Values from experiment

By experiment, one obtains for MoBe12 (polycrystal, pressed, 95.8% dense, 1533 K) a Young's modulus of 103.46 GPa. By experiment, one obtains for Re a Young's modulus of 483 GPa. By experiment, one obtains for Mg (P63/mmc, hcp, 298 K) a Young's modulus of 43.4 GPa. By experiment, one obtains for MoSi2 (293 K) a Young's modulus of 430 GPa. Measurements on Fe yield a Young's modulus of 203.4 GPa. Measurements on BaTiO3 (ceramic, piezoelectric ceramic, listed as elastic modulus) yield a Young's modulus of 110 GPa. By experiment, one obtains for Au (polycrystal, bonding wire, >99.99% purity) a Young's modulus of 79 GPa. Measurements on Mg (polycrystal, random orientation) yield a Young's modulus of 44.13 GPa. Measurements on Pt (293 K) yield a Young's modulus of 168 GPa. By experiment, one obtains for Pr (P63/mmc, α-La type, 298 K) a Young's modulus of 37.3 GPa. Measurements on Al2O3 (whisker, along whisker axis) yield a Young's modulus of 450 GPa. Measurements on Al (thin rod) yield a Young's modulus of 70 GPa.